Reported measurements

composition, source, unit cell
"LiIO3 (P42/n, β, 298 K)", experimental, "a = 9.73 Å, c = 6.16 Å"
"Cr0.6Cu0.6S4Sn1.4 (Fd-3m, spinel)", experimental, a = 10.24 Å
"Hf2S (P63/mmc, anti-2Ha-NbS2 type)", experimental, "a = 3.37 Å, c = 11.79 Å"
Ag2SnAs6Se12 (trigonal), experimental, a = 3.81 Å
"V6O13 (monoclinic, low-temperature, below the 151 K transition)", experimental, "a = 11.96 Å, b = 3.71 Å, c = 10.06 Å"
"TmI3 (R-3, BiI3 type)", experimental, "a = 7.42 Å, c = 20.78 Å"
FeNb3Se10, experimental, c = 10.29 Å
"Bi3TaO7 (Fm-3m, ceramic, minority phase in Ta-doped Bi0.8Ba0.2FeO3 ceramic)", experimental, a = 5.48 Å
NbBr5 (orthorhombic), experimental, a = 6.13 Å
"V2Zr (P63/mmc, MgZn2 type (C14))", experimental, "a = 5.28 Å, c = 8.65 Å"
"C25.4YbCl3.1 (stage 3 graphite intercalation compound, c-axis identity period (layer repeat))", experimental, c = 16.29 Å
"CaAl2Si2O8 (P63/mcm, hexagonal, 298 K)", experimental, "a = 5.1 Å, c = 14.72 Å"
Ba3AlSb3 (orthorhombic), experimental, "a = 21.13 Å, b = 7.19 Å, c = 14.07 Å"
"USi3 (Pm-3m, Cu3Au type)", experimental, a = 4.04 Å
CdSb (orthorhombic), experimental, "a = 6.47 Å, b = 8.25 Å"
"Ca0.8Sm0.2TiO3 (ceramic, orthorhombic perovskite, 298 K)", experimental, "a = 5.45 Å, b = 7.64 Å, c = 5.39 Å"
"NdRu4As12 (Im-3, filled skutterudite)", experimental, a = 8.49 Å
"Gd5Sb3 (P63/mcm, D8_8)", experimental, "a = 8.97 Å, c = 6.34 Å"
"EuSi2 (I41/amd, ThSi2 type, along c)", experimental, c = 13.66 Å
"Pb2MnWO6 (double perovskite, orthorhombic)", experimental, "a = 8.04 Å, c = 11.64 Å"
"WN (P-6m2, δ, WC type, exact composition uncertain)", experimental, "a = 2.89 Å, c = 2.83 Å"
"Ca3ZrSi2O9 (baghdadite, natural, about 11% Ti on Zr site)", experimental, "a = 10.42 Å, b = 10.16 Å, c = 7.36 Å"
"HgTe (F-43m, zincblende, 300 K)", experimental, a = 6.46 Å
"Ca3V2Si3O12 (goldmanite, synthetic end member)", experimental, a = 12.07 Å